Measured properties

Task: give the experimental result for Ga (3d, for Ga).
Answer: core-level binding energy 18 eV

Task: give the experimental result for Ni2O3 (2p3/2, for Ni).
Answer: core-level binding energy 855.6 eV

Task: give the experimental result for HgCl2 (4f7/2, for Hg).
Answer: core-level binding energy 101 eV

Task: give the experimental result for CaSO4 (2p, whiskers, survey spectrum, for Ca).
Answer: core-level binding energy 348 eV

Task: give the experimental result for Pd (3p, lower-energy peak of the doublet, for Pd).
Answer: core-level binding energy 534 eV

Task: give the experimental result for Ra (5d5/2, for Ra).
Answer: core-level binding energy 68 eV

Task: give the experimental result for Y2O3 (film, Y 3d5/2, adventitious C 1s set at 285 eV, for Y).
Answer: core-level binding energy 156.6 eV

Task: give the experimental result for CaO (1s, bulk oxide peak, oxide grown on metal, for O).
Answer: core-level binding energy 528.8 eV

Task: give the experimental result for Pd0.402Ag0.598 (3p1/2, for Ag).
Answer: core-level binding energy 603.2 eV

Task: give the experimental result for TiO2 (P42/mnm, rutile, O 1s, for O).
Answer: core-level binding energy 530.5 eV

Task: give the experimental result for FeOOH (2p, for Fe).
Answer: core-level binding energy 711.9 eV

Q: What core-level binding energy has been measured for CaSb2O6 (P-31m, powder, hexagonal, P-31m, 2p1/2, doped with 2 mol% Mn4+, for Ca)?
A: 349.5 eV.

Task: give the experimental result for Cu2ZnSnS4 (film, 3d3/2, PLD film, annealed, for Sn).
Answer: core-level binding energy 495 eV

Q: What core-level binding energy has been measured for Pb(OH)2 (4f7/2, for Pb)?
A: 137.3 eV.

Task: give the experimental result for ReO2 (4f7/2, for Re).
Answer: core-level binding energy 43.2 eV

Q: What core-level binding energy has been measured for S (2s, for S)?
A: 228 eV.

Task: give the experimental result for ZrO2 (film, Zr 3d5/2, sol-gel film, referenced to C 1s at 285 eV, for Zr).
Answer: core-level binding energy 182.5 eV

Q: What core-level binding energy has been measured for NaCuO2 (2p, relative to highest occupied level, for Cu)?
A: 932.7 eV.

Q: What core-level binding energy has been measured for Ag0.91Au0.09 (3p1/2, for Ag)?
A: 603.7 eV.

Q: What core-level binding energy has been measured for CdTe (Te 3d5/2, for Te)?
A: 572.7 eV.

Q: What core-level binding energy has been measured for Li2Si2O5 (polycrystal, orthorhombic, Si 2p, recovered after crystallization at 4 GPa, for Si)?
A: 102.55 eV.

Q: What core-level binding energy has been measured for CuS (2p3/2 main peak, for Cu)?
A: 932.3 eV.

Q: What core-level binding energy has been measured for BiVO4 (powder, monoclinic scheelite, 4f5/2, for Bi)?
A: 163.88 eV.

Task: give the experimental result for LiBr (3d, for Br).
Answer: core-level binding energy 69.2 eV

Q: What core-level binding energy has been measured for Ga (3p3/2, for Ga)?
A: 103 eV.

Task: give the experimental result for CaCO3 (powder, calcite, 2p3/2, iron-stained marble, C 1s at 285.0 eV, for Ca).
Answer: core-level binding energy 347.9 eV

Task: give the experimental result for Cu2S (S 2p, C 1s = 285 eV reference, for S).
Answer: core-level binding energy 162.3 eV

Q: What core-level binding energy has been measured for SiO2 (powder, O 1s, for O)?
A: 531.7 eV.

Q: What core-level binding energy has been measured for U (4d5/2, for U)?
A: 736.2 eV.

Q: What core-level binding energy has been measured for La0.6Sr0.4MnO3 (powder, 3d, lower-energy peak of two, for La)?
A: 834.4 eV.

Task: give the experimental result for SnCl2(H2O)2 (Sn 4d, referenced to Au 4f5/2 at 87.0 eV, for Sn).
Answer: core-level binding energy 26.5 eV

Q: What core-level binding energy has been measured for PdS2 (Pd 3d5/2, referenced to Pd metal at 335.5 eV, for Pd)?
A: 336.9 eV.